Laboratory data

formula & method & optical gap [eV] \\
\hline
ZnO (P63mc, film, wurtzite, direct, annealed at 400 °C, Tauc plot and derivative) & experiment & 3.23 \\
Ge25Se75 (amorphous, film, PECVD, as-deposited, contains hydrogen, Tauc plot) & experiment & 2.09 \\
Zn(OH)F (indirect transition assumed in Tauc analysis, UV-Vis Tauc plot, 298 K) & experiment & 3.25 \\
Zn0.8Fe0.2O (20% Fe-doped ZnO, sol-gel) & experiment & 2.75 \\
Cu2O (film, SILAR film, as deposited, 14 nm crystallites) & experiment & 2.2 \\
YTaO4 (absorbance spectrum) & experiment & 5.1 \\
ZnO (film, sprayed, undoped or lightly Eu-doped) & experiment & 3.21 \\
BN (film, CVD from boron halide, thinner than 1000 A, on quartz) & experiment & 5.83 \\
NiO (indirect, crystalline phase) & experiment & 3.58 \\
ZnO (film, wurtzite, direct, hydrothermal epitaxial film on mica, Tauc plot, 298 K) & experiment & 3.25 \\
Sb2Te3 (degenerate p-type, lowest carrier concentration samples) & experiment & 0.29 \\
ZnO (film, direct, Al-doped (about 2% Al2O3), sputtered in Ar with 4.78% O2, Tauc plot) & experiment & 3.15 \\
Si0.937H0.063 (amorphous, film, a-Si:H, 6.3 at.% H, approximate value) & experiment & 1.75 \\
CdTe (F-43m, film, zincblende, direct, laser-annealed multilayer film, optical transmission, 298 K) & experiment & 1.47 \\
Si (amorphous, film, optical, 300 K) & experiment & 1.26 \\
Fe2O3 (powder, α, indirect, Kubelka-Munk plot, micrometre-sized polyhedra, UV-vis diffuse reflectance) & experiment & 2.23 \\